Researchers measured GaAs (for Cu, 1273 K) and found that its solid solubility is 2.8e+18 per cm³. Researchers measured Si (maximum, for Li, 1473 K) and found that its solid solubility is 6.5e+19 per cm³. Researchers measured CdTe (total Au, diffused, Cd pressure 0.15 atm, for Au, 1173 K) and found that its solid solubility is 6.6e+19 per cm³. Researchers measured InAs (Zn and S co-doped, Zn/S = 3:1, for Zn + S, 973 K) and found that its solid solubility is 2e+20 per cm³. Researchers measured GaP (substitutional O on P site, p-type, doped with 6e17 Zn per cm3, approximate, for O, 1298 K) and found that its solid solubility is 3e+17 per cm³. When Si (maximum, for Bi, 1573 K) is measured, the solid solubility is 2e+18 per cm³. Researchers measured LiNbO3 (surface concentration, x-cut, for Yb, 1333 K) and found that its solid solubility is 2.01e+20 per cm³. When Si (for Fe, 1573 K) is measured, the solid solubility is 2.5e+16 per cm³.